By experiment, one obtains for NbSe2 (2s) a unit cell of a = 3.44 Å, c = 12.54 Å.